NaBF4 (at 589 nm, ferruccite, least principal value) | measured | refractive index 1.3